When AlP (F-43m, zincblende) is measured, the unit cell is a = 5.431 Å.
Researchers measured KPrP4O12 (α) and found that its unit cell is a = 7.33 Å, b = 8.47 Å, c = 8.04 Å.
When ZrB (Fm-3m, NaCl type) is measured, the unit cell is a = 4.68 Å.
Researchers measured Lu5Ni19B6 (P6/mmm, 298 K) and found that its unit cell is a = 4.916 Å.
When SnS (α, orthorhombic) is measured, the unit cell is a = 11.19 Å, b = 3.98 Å, c = 4.33 Å.
Researchers measured NdGaO3 (orthorhombic perovskite) and found that its unit cell is a = 5.431 Å, b = 5.499 Å, c = 7.71 Å.
Researchers measured Sc4Cl6N and found that its unit cell is a = 11.634 Å, b = 12.144 Å, c = 3.55 Å.
Researchers measured Mn4K2P10O30(H2O)18 (P21/a setting) and found that its unit cell is a = 14.546 Å, b = 15.211 Å, c = 9.86 Å.